Laboratory data

Task: give the experimental result for NaClO4 (H0_5 type, 618 K).
Answer: unit cell a = 7.17 Å

Task: give the experimental result for LiK(PO3)2 (β).
Answer: unit cell a = 15.31 Å, b = 5.56 Å, c = 13.72 Å

Task: give the experimental result for WO3 (powder, orthorhombic, Pcnb setting).
Answer: unit cell a = 7.34 Å, b = 7.57 Å, c = 7.74 Å

Q: What unit cell has been measured for AuAl2 (Fm-3m, fluorite)?
A: a = 6 Å.

Q: What unit cell has been measured for Si3N4 (Fd-3m, powder, γ)?
A: a = 7.8 Å.

Task: give the experimental result for Pb2U5O17(H2O)4 (curite).
Answer: unit cell a = 12.51 Å, b = 13 Å, c = 8.37 Å

Task: give the experimental result for Al4.8Si1.2O9.6 (mullite, average structure subcell).
Answer: unit cell c = 2.89 Å

Q: What unit cell has been measured for CuTb3SiS7 (hexagonal)?
A: c = 5.66 Å.

Q: What unit cell has been measured for Li0.5TiO2 (orthorhombic lithiated anatase)?
A: a = 3.81 Å, b = 4.07 Å, c = 9.04 Å.

Task: give the experimental result for Na0.5(H3O)0.5Ti2B(PO4)4(H2O) (tetragonal).
Answer: unit cell a = 6.31 Å, c = 16.44 Å

Task: give the experimental result for K3W2Cl9 (K7_1).
Answer: unit cell a = 7.17 Å, c = 16.19 Å

Task: give the experimental result for B (tetragonal, containing 0.1-0.5% Be).
Answer: unit cell a = 8.8 Å, c = 5.08 Å

Task: give the experimental result for Tl2VF5(H2O) (cubic).
Answer: unit cell a = 8.45 Å

Task: give the experimental result for PrZn (Pm-3m, B2 (CsCl type)).
Answer: unit cell a = 3.67 Å

Task: give the experimental result for PbI2 (2H).
Answer: unit cell a = 4.56 Å, c = 6.99 Å

Q: What unit cell has been measured for Ni(OH)2 (hP3)?
A: a = 3.13 Å.